Experimental results

- Cu2O (298 K): formation enthalpy (experimental) -163.7 kJ/mol
- SiSe2 (298.15 K): formation enthalpy (experimental) -177.6 kJ/mol
- Ag8SnSe6 (α, 298 K): formation enthalpy (experimental) -320.4 kJ/mol
- ZrCl4 (monoclinic): formation enthalpy (experimental) -980 kJ/mol